Values from experiment

- CaTiO3 (ceramic, perovskite, microwave, about 7 GHz): static permittivity (measured) 170
- KMg3AlSi3O10F2 (fluorophlogopite, synthetic mica): static permittivity (measured) 6.3
- Nb3O7Cl (20 Hz to 100 MHz, along a): static permittivity (measured) 25
- Ge: static permittivity (measured) 15
- Pb(Mg0.3333Nb0.6667)0.65Ti0.35O3 (perovskite, along [001]): static permittivity (measured) 3100
- NH4Br (solid, 293 K): static permittivity (measured) 7.1
- LaAlO3 (film, approximate, 10 A film deposited by molecular beam): static permittivity (measured) 24
- Sm2O3 (polycrystal, 298 K): static permittivity (measured) 18